Task: give the experimental result for Pb4LiYbW2O12 (ceramic).
Answer: ferroelectric Curie temperature 243 K

Task: give the experimental result for LiNbO3 (near-stoichiometric composition, Li/Nb = 0.988).
Answer: ferroelectric Curie temperature 1466 K

Q: What ferroelectric Curie temperature has been measured for PbFe0.5Nb0.5O3 (ceramic, approximate)?
A: 369 K.

Q: What ferroelectric Curie temperature has been measured for SnTe (1.5e+20 carriers per cm³, p-type, approximate)?
A: 70 K.